{"formula": "Ru0.46Zr0.54 (Pm-3m, film, B2 (CsCl type), as-deposited by cosputtering at 400 C, RuZr phase dominant, 1.2 nm composition modulation, 298 K)", "source": "lab-measured", "nanoindentation hardness [GPa]": 13.1}